Task: give the experimental result for BSr2Ca4Cu5O13 (B-1245).
Answer: superconducting temperature 85 K

Q: What superconducting temperature has been measured for (Ni0.33Zr0.67)0.85Cu0.15 (amorphous)?
A: 1.87 K.

Q: What superconducting temperature has been measured for HgBa2Ca3Cu4O10 (optimal Tc, nominal oxygen content)?
A: 126 K.

Q: What superconducting temperature has been measured for SN (polymeric (SN)x, approximate value)?
A: 0.3 K.

Task: give the experimental result for La1.85Ba0.15CuO4.
Answer: superconducting temperature 28 K

Task: give the experimental result for YIr2 (Laves).
Answer: superconducting temperature 2.1 K

Task: give the experimental result for La80Ga20 (amorphous, metallic glass).
Answer: superconducting temperature 3.8 K

Task: give the experimental result for V3Si.
Answer: superconducting temperature 17.2 K

Task: give the experimental result for HgBa2Ca2Cu3O8 (optimum hole doping, oxygen content 8+x).
Answer: superconducting temperature 133 K

Q: What superconducting temperature has been measured for Ti0.95Pt0.05 (bcc, as-cast)?
A: 2.1 K.

Q: What superconducting temperature has been measured for In4SbTe3 (Fm-3m, NaCl type)?
A: 1.5 K.

Q: What superconducting temperature has been measured for SmBa2Cu3O7.01 (orthorhombic 1-2-3, onset)?
A: 92 K.

Task: give the experimental result for Bi2Sr2Ca2Cu3O10 (Bi-2223, with excess oxygen, nominal formula).
Answer: superconducting temperature 110 K

Task: give the experimental result for Bi1.5Pb0.5Sr2Ca2Cu3O10 (film, Bi-2223, zero resistance, dip-coated thick film, nominal composition).
Answer: superconducting temperature 110 K

Q: What superconducting temperature has been measured for Ba0.63K0.37Fe2As2 (122, approximate, maximum versus doping)?
A: 39 K.

Q: What superconducting temperature has been measured for AuGa2 (Fm-3m, fluorite)?
A: 1.14 K.